Reported measurements

[measured] Mo: thermal conductivity = 142.1 W/(m K)
[measured] CdSnP2 (I-42d, chalcopyrite, 300 K): thermal conductivity = 14 W/(m K)